In the laboratory, Nb (relative to Ir metal; 193Ir from Os in Nb host, for Ir) shows an isomer shift of 1 mm/s.
In the laboratory, FeTe (β, against 125I/Cu, for Te, 82 K) shows an isomer shift of 0.5 mm/s.
In the laboratory, InSb (powder, relative to SnO2 source, for Sb, 78 K) shows an isomer shift of -8.56 mm/s.
In the laboratory, Fe9(PO4)O8 (Fe(5) tetrahedral Fe(II), relative to α-iron, fit model I, for Fe, 292 K) shows an isomer shift of 0.97 mm/s.
According to lab measurements, Fe (α (bcc), against 57Co:Rh source at 4.2 K, residual α-Fe in deuterium-loaded sample, for Fe, 4.2 K) has an isomer shift of -0.128 mm/s.
In the laboratory, AuSe (powder, β, against Pt metal source, Au(III) site, side-by-side doublet fit, minor α-AuSe and Au impurity, for Au) shows an isomer shift of 2 mm/s.
According to lab measurements, SnCl4 (relative to SnO2, for Sn) has an isomer shift of 0.85 mm/s.
According to lab measurements, Gd2Fe14C (relative to alpha-Fe, 8j2 site, for Fe, 4.2 K) has an isomer shift of 0.23 mm/s.
According to lab measurements, Dy2FeSbO7 (Fd-3m, powder, pyrochlore, relative to alpha-Fe, for Fe, 298 K) has an isomer shift of 0.38 mm/s.
In the laboratory, (NH4)2IrCl6 (relative to Ir metal, for Ir, 1.4 K) shows an isomer shift of -0.99 mm/s.
According to lab measurements, KSbF6 (centre shift relative to SnO2 or CaSnO3 source, source and absorber both at 80 K, for Sb, 80 K) has an isomer shift of 3.8 mm/s.
In the laboratory, YBa2Cu2.95Fe0.05O7 (relative to bcc Fe; component D-3 (Cu2 site); slow-cooled in air from 1193 K, oxygen content 7-x, for Fe, 298 K) shows an isomer shift of 0.27 mm/s.
In the laboratory, Ru(NH3)5(NO)Cl3(H2O) (relative to Ru metal, for Ru, 4.2 K) shows an isomer shift of -0.19 mm/s.
In the laboratory, Fe2O3 (film, hematite, against alpha-Fe, sample A2, for Fe, 298 K) shows an isomer shift of 0.37 mm/s.
According to lab measurements, FeOOH (Pnma, goethite, relative to alpha-Fe, natural iron ore, for Fe, 80 K) has an isomer shift of 0.46 mm/s.
In the laboratory, Zn2SnO4 (inverse spinel, centre shift including second-order Doppler shift, relative to wurtzite ZnO, site 1 of 3, for Zn) shows an isomer shift of -0.0149 mm/s.